Experiments find that BeO has a formation enthalpy of -142 kcal/mol. Experiment gives NaO2 (298 K) a formation enthalpy of -61.9 kcal/mol. Experiments find that MgCl2(H2O)1 (298 K) has a formation enthalpy of -231.03 kcal/mol. Experiment gives ZrSi (298 K) a formation enthalpy of -35.5 kcal/mol.